composition, source, transverse speed of sound [m/s]
"Sn (polycrystal, tetragonal)", experimental, 1566
CoSb3, experimental, 2788
"Nd (P63/mmc, α-La type (dhcp))", experimental, 1440
"Zn4Si2O7(OH)2(H2O) (hemimorphite, single observed shear mode, near a-b plane; along = direction cosines, along [-0.462,-0.886,0.031], 298 K)", experimental, 2541
"Zn4Si2O7(OH)2(H2O) (hemimorphite, single observed shear mode, near a-b plane; along = direction cosines, along [-0.998,-0.051,0.029], 298 K)", experimental, 2690
"Zn4Si2O7(OH)2(H2O) (hemimorphite, single observed shear mode, near a-c plane; along = direction cosines, along [-0.346,0.027,-0.938], 298 K)", experimental, 3212
"UPt3 (hexagonal, polarised along a, along b)", experimental, 2076
V2AlC (211 MAX phase), experimental, 4913
"Ti (hexagonal, along c)", experimental, 3220
"K0.8Na0.2NbO3 (orthorhombic, [001]c-poled multidomain, c66E mode, along [100])", experimental, 4370
"Na2CoGeO4 (orthorhombic, along [001])", experimental, 2240
"ZrO2 (ceramic, sample density 5.70 g/cm3)", experimental, 3660
"Ge (slower shear mode, along [110])", experimental, 2700
"Zn4Si2O7(OH)2(H2O) (hemimorphite, single observed shear mode, near b-c plane; along = direction cosines, along [-0.007,0.964,0.265], 298 K)", experimental, 2471
"TeO2 (P41212, paratellurite, polarized in (001) plane; from elastic constants, along [001])", experimental, 2100
Ba (295 K), experimental, 1160
"SiO2 (quartz, AC-cut, shear mode, along AC-cut normal)", experimental, 3300
TiB2 (ceramic), experimental, 7000
"Au (polarised along [1-10], along [110])", experimental, 874
"Be (hexagonal, polarised perpendicular to c, along c)", experimental, 9380
"Na (Im-3m, bcc)", experimental, 1620
"ZnO (P63mc, film, wurtzite)", experimental, 2650
"Zn4Si2O7(OH)2(H2O) (hemimorphite, single observed shear mode, near a-c plane; along = direction cosines, along [-0.91,0.024,-0.414], 298 K)", experimental, 2998
"LiNbO3 (R3c, polarised along X or Y, along Z)", experimental, 3588.5
"K0.47Na0.53NbO3 ([001]C-poled, along [001])", experimental, 4178
"TiO2 (P42/mnm, rutile, polarized [001]; from elastic constants, along [100])", experimental, 5424
WC, experimental, 3980
"LaFe3CoSb12 (filled skutterudite, 298 K)", experimental, 2661
"LaB6 (polarised along [1-10], along [110], 300 K)", experimental, 6830
"TeO2 (P41212, paratellurite, polarized [001]; from elastic constants, along [100])", experimental, 2100
"KAl3Si3O10(OH)2 (muscovite, average over directions)", experimental, 3400
"LiNbO3 (R3c, 163° Y-cut, shear mode, along 163° rotated Y)", experimental, 4480